| Material | E_g (eV) |
|---|---|
| Nb₃Se₅Cl₇ | 1.49 |
| CoLa₃ | 0 |
| CoP₃ | 0.43 |
| UCoGa₅ | 0 |